Al2O3 (298 K) by measurement -> formation enthalpy -1670.9 kJ/mol
Co(OH)2 (β, 298 K) by measurement -> formation enthalpy -539.7 kJ/mol
Co0.75Se (recalculated from high-temperature measurements, 298.15 K) by measurement -> formation enthalpy -54.5 kJ/mol
Al2S3 (α (hexagonal), 298.15 K) by measurement -> formation enthalpy -651.03 kJ/mol
NH4CNO by measurement -> formation enthalpy -312 kJ/mol
LaSe (derived from measured atomisation enthalpy, 298.15 K) by measurement -> formation enthalpy -398.5 kJ/mol
AgBr (Fm-3m, NaCl type) by measurement -> formation enthalpy -100 kJ/mol
W2C (298 K) by measurement -> formation enthalpy -26 kJ/mol
Ag2S (monoclinic, 298 K) by measurement -> formation enthalpy -31.8 kJ/mol
FeCr2O4 (chromite, 298 K) by measurement -> formation enthalpy -1458.6 kJ/mol
ZrB2 (P6/mmm, AlB2 type (C32)) by measurement -> formation enthalpy -326.6 kJ/mol
PrCl3(H2O)7 (298.15 K) by measurement -> formation enthalpy -3199 kJ/mol
HfC (Fm-3m, B1, 298 K) by measurement -> formation enthalpy -230.3 kJ/mol
CaSO4(H2O)0.5 (β-hemihydrate, 298.15 K) by measurement -> formation enthalpy -1574.5 kJ/mol
Ni0.88Se (298 K) by measurement -> formation enthalpy -69.8 kJ/mol
MgSO4 (298 K) by measurement -> formation enthalpy -1288 kJ/mol